- YTiO3 (orthorhombic): magnetic order (measured) ferromagnetic
- FeRh (CsCl type, becomes ferromagnetic above 65 °C): magnetic order (measured) antiferromagnetic
- Pb0.2716Sn0.6984Mn0.03Te (p-type, hole concentration above about 3E20 per cm3): magnetic order (measured) ferromagnetic
- TbCrO3 (Pnma): magnetic order (measured) antiferromagnetic
- MnNb2O6 (Pbcn, columbite): magnetic order (measured) antiferromagnetic
- LuMn6Sn6: magnetic order (measured) antiferromagnetic
- Fe5C2 (chi carbide, monoclinic Mn5C2 type): magnetic order (measured) ferromagnetic
- Y6Fe23: magnetic order (measured) ferromagnetic
- NH4CoF3: magnetic order (measured) antiferromagnetic
- Fe72Pt28: magnetic order (measured) ferromagnetic
- La0.75Ca0.25MnO3 (powder, orthorhombically distorted perovskite): magnetic order (measured) ferromagnetic
- EuAl4 (metamagnetic): magnetic order (measured) antiferromagnetic
- NaCrO2 (R-3m, ordered rock salt, 120° spin order, triangular lattice): magnetic order (measured) antiferromagnetic
- CaCu3Mn4O12 (perovskite): magnetic order (measured) ferrimagnetic
- CuCrO2 (R-3m, delafossite, 120° spin order, triangular lattice): magnetic order (measured) antiferromagnetic
- CaCo2P2 (I4/mmm, powder, ThCr2Si2 type): magnetic order (measured) antiferromagnetic
- EuCd2Sb2 (P-3m1, CaAl2Si2 type): magnetic order (measured) antiferromagnetic
- Cr2O3 (trigonal): magnetic order (measured) antiferromagnetic
- BaFe2As2 (5 K): magnetic order (measured) antiferromagnetic
- NpBe13 (Fm-3c, NaZn13 type, noncollinear): magnetic order (measured) antiferromagnetic
- HoFeO3 (canted by Dzyaloshinskii-Moriya interaction): magnetic order (measured) antiferromagnetic
- UAu2Al (Pnma, YPd2Si type): magnetic order (measured) antiferromagnetic
- CeAl2: magnetic order (measured) antiferromagnetic
- Fe2TeO6: magnetic order (measured) antiferromagnetic